Values from experiment

YbNi4In (F-43m, MgCu4Sn type) | experimental | unit cell a = 6.97 Å
Pb3Sb2S6 (falkmanite, monoclinic) | experimental | unit cell a = 21.55 Å
LaMn0.8Fe0.2O3 (R-3c, perovskite, R-3c) | experimental | unit cell a = 5.52 Å, c = 13.41 Å
OsTe2 (Pa-3, pyrite) | experimental | unit cell a = 6.37 Å
Pb14Sb30O5S54 (scainiite, monoclinic) | experimental | unit cell b = 8.15 Å
VH2 (Fm-3m, CaF2 type) | experimental | unit cell a = 4.27 Å
CaB2U2O10 (monoclinic) | experimental | unit cell a = 16.51 Å, b = 8.17 Å, c = 6.58 Å
Fe2O3 (powder, maghemite (γ), prepared by oxidation of magnetite) | experimental | unit cell a = 8.34 Å
(IO)2SO4 (monoclinic, 100 K) | experimental | unit cell a = 15.18 Å, b = 4.69 Å, c = 9.81 Å
Na2S2O4 | experimental | unit cell a = 6.4 Å, b = 6.56 Å, c = 6.59 Å
K2Ca(SO4)2(H2O) (syngenite) | experimental | unit cell a = 9.78 Å, b = 7.16 Å, c = 6.25 Å
Mg(ClO4)2(H2O)6 (H4_11 type) | experimental | unit cell a = 15.55 Å, c = 5.27 Å
Sr2MnGaO5.13 (powder, brownmillerite-type) | experimental | unit cell a = 5.37 Å, b = 16.24 Å, c = 5.5 Å
Cu2CrAl (Heusler, 298 K) | experimental | unit cell a = 5.81 Å
TaN (Fm-3m, δ, NaCl type, 298 K) | experimental | unit cell a = 4.34 Å
La1.85Sr0.15CuO4 (powder, orthorhombic, Bmab setting, 60 K) | experimental | unit cell a = 5.33 Å, b = 5.35 Å, c = 13.18 Å
Fe3Cr4C3 (P63mc) | experimental | unit cell a = 6.9 Å, c = 4.52 Å
Y0.5Pr0.5Ba2Cu3O7.10 | experimental | unit cell a = 3.83 Å, b = 3.88 Å, c = 11.65 Å
Ne (Fm-3m, fcc, low-temperature solid) | experimental | unit cell a = 4.46 Å
YBa2Cu2.75Ni0.25O7 (orthorhombic, nominal composition, oxygen content 7-delta, 298 K) | experimental | unit cell a = 3.82 Å, b = 3.89 Å, c = 11.66 Å
NbTe2 (monoclinic) | experimental | unit cell a = 14.7 Å, b = 3.64 Å, c = 9.35 Å
Ag2Se (body-centred cubic, 443 K) | experimental | unit cell a = 4.98 Å
Sr2Ca3Cu4O10 (I4/mmm) | experimental | unit cell a = 3.86 Å, c = 34 Å
CeN (Fm-3m, B1) | experimental | unit cell a = 5.04 Å